According to lab measurements, Si (dominant recombination center, for Au) has a defect level below the conduction band of 0.54 eV.

According to lab measurements, ZnS (donor, Zn site, for Sc) has a defect level below the conduction band of 0.35 eV.

According to lab measurements, Si (for divacancy) has a defect level below the conduction band of 0.39 eV.

In the laboratory, Si (acceptor, (-/0), for vacancy-antimony pair) shows a defect level below the conduction band of 0.44 eV.

In the laboratory, Si (first acceptor, (-/0), for divacancy) shows a defect level below the conduction band of 0.39 eV.

In the laboratory, Si (negative-U centre, two electrons emitted together, for interstitial B) shows a defect level below the conduction band of 0.45 eV.

According to lab measurements, Si (for vacancy-oxygen pair (VO)) has a defect level below the conduction band of 0.17 eV.

According to lab measurements, GaAs (simple donor, for S) has a defect level below the conduction band of 0.006 eV.

In the laboratory, ZnSe (for Mn, 298 K) shows a defect level below the conduction band of 2 eV.

In the laboratory, InAs (deep Cr level, thermal ionisation energy, n-type InAs:Cr:Zn, for Cr) shows a defect level below the conduction band of 0.15 eV.

In the laboratory, SiC (P63mc, 4H, donor, thermal ionization energy at nitrogen concentration about 3e18 cm-3, for N) shows a defect level below the conduction band of 0.029 eV.

In the laboratory, Si (acceptor, 0/-, for interstitial boron) shows a defect level below the conduction band of 0.45 eV.

In the laboratory, GaN (acceptor, N_i- state, electron trap in neutron-irradiated n-type, for N interstitial) shows a defect level below the conduction band of 1 eV.

In the laboratory, SiC (P63mc, 4H, acceptor, Cr3 centre, for Cr) shows a defect level below the conduction band of 0.74 eV.

In the laboratory, Si (donor, formed at 400 C, crucible grown, for oxygen donor) shows a defect level below the conduction band of 0.07 eV.

According to lab measurements, SiC (P63mc, 6H, acceptor level, E1/E2 centre, for C vacancy) has a defect level below the conduction band of 0.45 eV.

In the laboratory, Si (substitutional double donor, first ionization (0/+), for S) shows a defect level below the conduction band of 0.32 eV.

According to lab measurements, Si (single donor, +/0, interstitial, for V) has a defect level below the conduction band of 0.45 eV.

In the laboratory, Si (for Mn) shows a defect level below the conduction band of 0.11 eV.

According to lab measurements, GaP (donor, substitutional on P site, for O) has a defect level below the conduction band of 0.89 eV.

According to lab measurements, Si (double acceptor, V2(-/2-), n-type FZ, He irradiated, for divacancy) has a defect level below the conduction band of 0.229 eV.

In the laboratory, Si (for stacking fault) shows a defect level below the conduction band of 0.1 eV.

In the laboratory, SiC (R3m, 21R, donor, heavily doped, nitrogen concentration about 3e18 cm-3, for N) shows a defect level below the conduction band of 0.04 eV.

In the laboratory, Si (double acceptor, 0/- transition, substitutional, for Zn) shows a defect level below the conduction band of 0.77 eV.